Values from experiment

When Gd2O2SO4 (powder) is measured, the magnetic order is antiferromagnetic.
Researchers measured BiFeO3 (rhombohedral perovskite) and found that its magnetic order is antiferromagnetic.